When YbAu2 (for Yb) is measured, the effective paramagnetic moment is 4.5 μB.